Values from experiment

[measured] PbSiO3 (298 K): heat capacity = 89.13 J/(mol K)
[measured] SiO2 (powder, crystalline silica filler, specific gravity 2.65): heat capacity = 47.7 J/(mol K)
[measured] Pb (single value tabulated for 0-300 C): heat capacity = 26.9 J/(mol K)
[measured] SeCl4 (298.15 K): heat capacity = 133.8 J/(mol K)
[measured] S (α, mean over 0-100 °C, 273 to 373 K): heat capacity = 23.4 J/(mol K)
[measured] Sb (mean over 0 to 100 C, 273 to 373 K): heat capacity = 25.4 J/(mol K)
[measured] CaCO3 (calcite, 273 K): heat capacity = 79.5 J/(mol K)
[measured] K (bcc, 293 K): heat capacity = 29.1 J/(mol K)
[measured] KMg3AlSi3O10(OH)2 (phlogopite, natural mica): heat capacity = 361 J/(mol K)
[measured] Mg (298 K): heat capacity = 25.6 J/(mol K)
[measured] WO3: heat capacity = 73.1 J/(mol K)
[measured] Er (298.15 K): heat capacity = 28.09 J/(mol K)